Q: What unit cell has been measured for CrO3 (orthorhombic, C2cm setting)?
A: a = 4.789 Å, b = 8.557 Å, c = 5.743 Å.